The bandgap of Pd3Sn2 is 0 eV, as it is metallic. BiPd has a bandgap of 0 eV. It is a metal.